{"formula": "LaPbBiS4 (orthorhombic)", "source": "lab-measured", "unit cell": "a = 11.7 Å, b = 14.54 Å, c = 4.12 Å"}
{"formula": "Rb2KFeF6 (Fm-3m, elpasolite)", "source": "lab-measured", "unit cell": "a = 8.87 Å"}
{"formula": "Li3OBr (Pm-3m, antiperovskite)", "source": "lab-measured", "unit cell": "a = 4.02 Å"}
{"formula": "Cu0.75Zn0.25(OH)1.5Cl0.5 (CdI2 type)", "source": "lab-measured", "unit cell": "a = 3.21 Å, c = 5.78 Å"}
{"formula": "IrO2 (tetragonal)", "source": "lab-measured", "unit cell": "a = 4.5 Å, c = 3.15 Å"}
{"formula": "Tb4O(CO3)5(H2O)7 (orthorhombic)", "source": "lab-measured", "unit cell": "a = 9.28 Å, b = 11.42 Å, c = 7.69 Å"}
{"formula": "HNO3(H2O)", "source": "lab-measured", "unit cell": "a = 6.31 Å, b = 8.69 Å, c = 5.44 Å"}
{"formula": "TiN (fcc)", "source": "lab-measured", "unit cell": "a = 4.23 Å"}
{"formula": "(LaF3)0.99(SrF2)0.01 (ceramic, tysonite)", "source": "lab-measured", "unit cell": "a = 7.2 Å, c = 7.38 Å"}
{"formula": "In (I4/mmm, tetragonal, face-centred tetragonal cell)", "source": "lab-measured", "unit cell": "a = 4.6 Å, c = 4.95 Å"}
{"formula": "GaP (zincblende, 300 K)", "source": "lab-measured", "unit cell": "a = 5.45 Å"}
{"formula": "PbIn6Te10 (rhombohedral)", "source": "lab-measured", "unit cell": "c = 18.5 Å"}
{"formula": "La3Ni2B2N2.9 (polycrystal, tetragonal, 180 K)", "source": "lab-measured", "unit cell": "a = 3.71 Å, c = 20.51 Å"}
{"formula": "K2NaMoF6 (Fm-3m, powder, elpasolite)", "source": "lab-measured", "unit cell": "a = 8.5 Å"}
{"formula": "Mo0.3Nb0.7Si2 (powder, hexagonal)", "source": "lab-measured", "unit cell": "a = 4.75 Å, c = 6.56 Å"}
{"formula": "Mg2Nd4Ti3Si4O22", "source": "lab-measured", "unit cell": "a = 13.33 Å, b = 5.73 Å, c = 10.97 Å"}
{"formula": "Cu3Ti (orthorhombic)", "source": "lab-measured", "unit cell": "a = 5.45 Å, b = 4.42 Å, c = 4.3 Å"}
{"formula": "HgTe (F-43m, zincblende, 300 K)", "source": "lab-measured", "unit cell": "a = 6.46 Å"}
{"formula": "La9.67Si5.5Al0.5O26.25 (P63/m, ceramic, apatite, 298 K)", "source": "lab-measured", "unit cell": "a = 9.71 Å, c = 7.21 Å"}
{"formula": "LiMn0.5Ti1.5O4 (spinel)", "source": "lab-measured", "unit cell": "a = 8.44 Å"}
{"formula": "AgBiS2 (halite, high-temperature phase)", "source": "lab-measured", "unit cell": "a = 5.65 Å"}
{"formula": "NiSbS (pyrite-like)", "source": "lab-measured", "unit cell": "a = 5.9 Å"}
{"formula": "Ca0.799Sr0.201C2O4(H2O)2 (I4/m, powder, weddellite)", "source": "lab-measured", "unit cell": "a = 12.46 Å, c = 7.4 Å"}
{"formula": "CaO (Fm-3m)", "source": "lab-measured", "unit cell": "a = 4.82 Å"}
{"formula": "In3Mg (Pm-3m, L1_2 (AuCu3 type))", "source": "lab-measured", "unit cell": "a = 4.6 Å"}
{"formula": "Al1.67O2.01N0.33 (Fd-3m, spinel (gamma-AlON))", "source": "lab-measured", "unit cell": "a = 7.95 Å"}
{"formula": "Sr0.5Th0.5F3 (DO6, small cell, a smaller by sqrt(3))", "source": "lab-measured", "unit cell": "a = 4.14 Å, c = 7.34 Å"}
{"formula": "CoTa2O6 (P42/mnm, tetragonal, FeTa2O6 type)", "source": "lab-measured", "unit cell": "a = 4.74 Å, c = 9.18 Å"}
{"formula": "KFeF4 (orthorhombic, 298 K)", "source": "lab-measured", "unit cell": "a = 7.59 Å"}
{"formula": "Th2Se5 (orthorhombic (pseudotetragonal))", "source": "lab-measured", "unit cell": "a = 7.94 Å, c = 10.73 Å"}
{"formula": "SiC (27H)", "source": "lab-measured", "unit cell": "a = 3.08 Å, c = 68 Å"}
{"formula": "Sr3Tm(PO4)3 (I-43d, powder, eulytite)", "source": "lab-measured", "unit cell": "a = 10.09 Å"}